[measured] CoPt (P4/mmm, L1_0 (CuAu I type), ordered): magnetic anisotropy constant = 5 MJ/m³
[measured] BaFe12O19 (uniaxial Ku1, 298 K): magnetic anisotropy constant = 0.32 MJ/m³
[measured] Ni0.76Fe2.16O4 (293 K): magnetic anisotropy constant = -0.0043 MJ/m³
[measured] Gd2.1Co16.8 (R-3m, Th2Zn17 type, 80 K): magnetic anisotropy constant = 0.3 MJ/m³